Reported measurements

formula, source, refractive index
"KCa4FSi8O20(H2O)8 (apophyllite, Tl light, optically positive sample, in the basal plane)", experimental, 1.538
"Mg4Al2(OH)12(CO3)(H2O)3 (at 589 nm, quintinite, along c)", experimental, 1.533
"Al2O3 (R-3c, at 5580 nm, sapphire, slightly birefringent)", experimental, 1.586
Ga0.47In0.53As, experimental, 3.56
"KMgCl3(H2O)6 (at 589 nm, carnallite, orthorhombic, greatest principal value)", experimental, 1.494
"TiO2 (P42/mnm, at 589 nm, rutile, mean over optical directions)", experimental, 2.711
"BaCO3 (at 589 nm, witherite, least principal value)", experimental, 1.526
"Na2CO3 (at 589 nm, greatest principal value)", experimental, 1.544
"Mg2B12O20(H2O)15 (R-3c, at 589 nm, macallisterite, in the basal plane)", experimental, 1.504
"Mg(UO2)2(AsO4)2(H2O)12 (P42/n, at 589 nm, novacekite I, anomalously biaxial, greatest principal value)", experimental, 1.575
"Ba2NaNb5O15 (point group mm2, along c)", experimental, 2.218
"SiO2 (amorphous, film, undoped CVD film, slightly oxygen deficient)", experimental, 1.45
Fe3O4 (at 557.5 nm), experimental, 2.27
LiNbO3 (median index), experimental, 2.31
"Sb2O3 (film, at 546 nm)", experimental, 2.04
AlF3, experimental, 1.376
ZnSe (at 15000 nm), experimental, 2.366
"K2Co(SO4)2(H2O)6 (at 589 nm, greatest principal value)", experimental, 1.5004
"SiO2 (at 589 nm, cristobalite, in the basal plane)", experimental, 1.487
"ZnO (at 633 nm, hexagonal, along c)", experimental, 2.006
"CaTiO3 (perovskite, wavelength not stated; isotropic to weakly birefringent)", experimental, 2.4
"KNbO3 (at 632.8 nm, mm2, along a)", experimental, 2.2801
"Ge2Sb2Te5 (film, at 780 nm, crystalline phase, 298 K)", experimental, 5.2
"PbMoO4 (at 589 nm, wulfenite, least principal value)", experimental, 2.283